compound	refractive index (lab-measured)
Si (at 632.8 nm, virgin silicon, 298 K)	3.9
CaFe(SiO3)2 (at 589 nm, greatest principal value)	1.8
Mn5(AsO3OH)2(AsO4)2(H2O)10 (P-1, at 589 nm, geigerite, least principal value)	1.6
Li2B4O7 (at 1529.58 nm, in the basal plane, 298 K)	1.6
SiO2 (amorphous, at 656.3 nm, fused silica, relative to air, 291 K)	1.5
Se (at 488 nm, in the basal plane)	3
K2Pt(NO2)3Cl3 (isomer with one NO2-Cl trans pair, greatest principal value)	1.8
Al2BeO4 (Pnma, at 589 nm, chrysoberyl, approximate, natural mineral, middle principal value)	1.7